formula & method & static permittivity \\
\hline
Ba3MgTa2O9 (ceramic, at microwave frequency) & experiment & 24 \\
LiTaO3 (along c, 298 K) & experiment & 45 \\